Laboratory data

Experiment gives Li2SrSiO4 (P3121, hexagonal, average over eight-coordinate Sr site, for Sr-O) a bond length of 2.633 Å.